Values from experiment

SiC (P63mc, 1.5e+18 carriers per cm³, 6H, n-type, along c, 298 K) | measured | thermal conductivity 3 W/(cm K)
Si (1e+19 carriers per cm³, doped, 298 K) | measured | thermal conductivity 1.1 W/(cm K)
Si3N4 (amorphous, film, PECVD, 500 nm thick) | measured | thermal conductivity 0.045 W/(cm K)
Al2O3 (ceramic, 3-7% porosity, 1673 K) | measured | thermal conductivity 0.05 W/(cm K)
Lu (polycrystal, provisional value, 273.2 K) | measured | thermal conductivity 0.17 W/(cm K)